Values from experiment

formula, source, unit cell
"Ge (Fd-3m, diamond, 99.9% purity, 723 K)", measured, a = 5.664 Å
"ZnAl2S4 (β, orthorhombic)", measured, "a = 12.825 Å, b = 7.5 Å, c = 6.099 Å"
PrCoAl4 (LaCoAl4 type), measured, "a = 4.05 Å, b = 7.59 Å, c = 6.99 Å"
CaF2 (298 K), measured, a = 5.464 Å
AmCl3(H2O)6 (monoclinic hexahydrate), measured, "a = 9.702 Å, b = 6.567 Å, c = 8.009 Å"
"SiO2 (quartz, natural mineral)", measured, c = 5.411 Å
"PuP (Fm-3m, NaCl type)", measured, a = 5.661 Å
Ca2LaGeS4Cl3 (hexagonal), measured, "a = 9.731 Å, c = 6.337 Å"